Reported measurements

composition & method & effective paramagnetic moment [μB] \\
\hline
UO2 (from Curie-Weiss fit with theta = -180 K, for U) & experiment & 2.92 \\
Pr2O2Bi (polycrystal, for Pr) & experiment & 3.7 \\
MnS (β, for Mn) & experiment & 5.82 \\
YbNi2B2C (Curie-Weiss fit above 150 K, for Yb, along c) & experiment & 4.67 \\
Er2(SO4)3(H2O)8 (for Er) & experiment & 9 \\
CuSO4(H2O)5 (from single-temperature susceptibility, diamagnetic correction applied, for Cu, 293 K) & experiment & 1.93 \\
Rb2KCuF6 (Fm-3m, K2NaAlF6 type, for Cu) & experiment & 2.98 \\
KCrF4 (polycrystal, α, Curie-Weiss fit above 250 K, for Cr) & experiment & 3.84 \\
GdNi (Curie-Weiss, paramagnetic state, for Gd) & experiment & 8.1 \\
Tm (P63/mmc, hcp, for Tm, 298 K) & experiment & 7.61 \\
Ho (metal, paramagnetic state, for Ho) & experiment & 11.2 \\
KMnBr3 (Pnma, NH4CdCl3 type, for Mn, 195 K) & experiment & 5.63 \\